## PbO (P4/nmm, litharge, tetragonal, specific gravity of mineral, 298 K)
Experimental results
density: 9.14 g/cm³